Laboratory data

[experimental] Ce2S3 (293 K): density = 5.07 g/cm³
[experimental] Cu (polycrystal, electrodeposited from cyanide bath, no addition agents): density = 8.908 g/cm³
[experimental] AlN (ceramic, AlN > 97%): density = 3.3 g/cm³
[experimental] Ca2Fe5(Si8O22)(OH)2 (ferro-actinolite): density = 3.51 g/cm³